Laboratory data

La0.5Bi0.5Mn0.5Fe0.5O3 (approximate, polar-to-nonpolar transition from polarisation) was studied experimentally, and its ferroelectric Curie temperature equals 67 K.